Experimental results

compound	unit cell (measured)
KGaGeSe4 (monoclinic)	a = 7.355 Å, b = 12.415 Å, c = 17.621 Å
HoBa2Cu3O6.05 (tetragonal, annealed in vacuum)	a = 3.86 Å, c = 11.791 Å
Rb2NaPdF6 (Fm-3m, cubic, 393 K)	a = 8.5 Å
CeS (Fm-3m, NaCl type)	a = 5.79 Å
Dy (P63/mmc, hcp, along c)	c = 5.65 Å
PtPo2 (P-3m1, Cd(OH)2 type)	a = 4.104 Å, c = 5.606 Å
SiO2 (α-quartz)	a = 4.904 Å, c = 5.394 Å
SiO2 (P42/mnm, stishovite)	a = 4.204 Å, c = 2.678 Å